Values from experiment

[experimental] NaAlSiO4 (at 589 nm, nepheline, in the basal plane): refractive index = 1.546
[experimental] CaB2O4(H2O)4 (at 589 nm, frolovite): refractive index = 1.572
[experimental] CaAl2Si2O8 (at 589 nm, svyatoslavite, least principal value): refractive index = 1.552
[experimental] GdF3 (film, at 193 nm): refractive index = 1.58
[experimental] C (Fd-3m, diamond): refractive index = 2.424
[experimental] Ca0.95Na0.05Al1.95Si2.05O8 (at 589 nm, anorthite, triclinic, greatest principal value): refractive index = 1.585
[experimental] Fe (at 886 nm): refractive index = 3.12
[experimental] CaSO4(H2O)2 (C2/c, at 589 nm, gypsum, middle principal value): refractive index = 1.523
[experimental] Ce2S3 (polycrystal, between 1 and 13 um, little dispersion): refractive index = 2.5
[experimental] TlV(SO4)2(H2O)12 (cubic alum, green light): refractive index = 1.5138
[experimental] UO3(H2O) (Pbca, at 589 nm, β, greatest principal value): refractive index = 1.78
[experimental] BaTiO3 (at 500 nm, along c): refractive index = 2.4
[experimental] NaBa2(NbO3)5 (at 589 nm, least principal value): refractive index = 2.2295
[experimental] Na3AlF6 (at 589 nm, cryolite, middle principal value): refractive index = 1.338
[experimental] Cu2Al7(OH)13(AsO4)4(H2O)11.5 (at 589 nm, ceruleite): refractive index = 1.6
[experimental] ZnAl2O4 (at 589 nm, gahnite): refractive index = 1.78
[experimental] NaAl3Si3O10(OH)2 (at 589 nm, paragonite, single value for birefringent crystal): refractive index = 1.6
[experimental] AgGaS2 (at 1064 nm, in the basal plane): refractive index = 2.454
[experimental] (NH4)2HPO4 (at 589 nm, monoclinic): refractive index = 1.53
[experimental] CaWO4 (I41/a, scheelite, in the basal plane): refractive index = 1.884
[experimental] Ba(UO2)4(PO4)2(OH)4(H2O)8 (at 589 nm, bergenite, approximate value, greatest principal value): refractive index = 1.698
[experimental] Fe1.6Mg0.4SiO4 (at 589 nm, greatest principal value): refractive index = 1.834
[experimental] CuSeO4(H2O)5 (at 589 nm, greatest principal value): refractive index = 1.622
[experimental] LiInSe2 (at 2000 nm, as-grown crystal, n_Y, middle principal value): refractive index = 2.2913
[experimental] Nd2O3 (film, approximate): refractive index = 2
[experimental] Ba3(AlO3)2 (at 589 nm): refractive index = 1.735
[experimental] MgSnCl6(H2O)6 (at 589 nm, middle principal value): refractive index = 1.5885
[experimental] Rh (film, at 550 nm, indicative, varies with preparation): refractive index = 1.967
[experimental] C (Fd-3m, at 10000 nm, diamond, natural type IIa): refractive index = 2.3756
[experimental] GaAs (amorphous, film, at 2480 nm, flash evaporated at 100 K, annealed at 525 K): refractive index = 3.6
[experimental] AlF3 (at 589 nm, triclinic): refractive index = 1.38
[experimental] LiB3O5 (Pna21, at 1064 nm, orthorhombic, least principal value): refractive index = 1.565